Experiments find that CaCO3 (calcite, bulk value) has a mean surface energy of 0.23 J/m².
Experiment gives Sn (tetragonal) a mean surface energy of 0.6 J/m².
Experiments find that Pt (1520 K) has a mean surface energy of 2.34 J/m².
Experiments find that Ag (1123 K) has a mean surface energy of 1.2 J/m².
Experiment gives Au (solid-vapor interface) a mean surface energy of 1.35 J/m².
Experiment gives Ag (1023 K) a mean surface energy of 1.31 J/m².
Experiments find that UO2 (ceramic, Ni auxiliary liquid, stoichiometry uncertain, 1773 K) has a mean surface energy of 0.85 J/m².
Experiment gives Ni (at high temperature) a mean surface energy of 1.725 J/m².
Experiment gives Ag (in inert atmosphere, averaged over orientations, 1023 K) a mean surface energy of 1.14 J/m².
Experiment gives Cr (bcc, 1673 K) a mean surface energy of 2.3 J/m².
Experiments find that Ni (solid at melting point) has a mean surface energy of 1.81 J/m².
Experiment gives Fe (solid/vapour, average over faces, 1673 K) a mean surface energy of 2.15 J/m².
Experiments find that Fe (δ, at the melting point) has a mean surface energy of 2.08 J/m².
Experiment gives Fe (at the melting point) a mean surface energy of 2.08 J/m².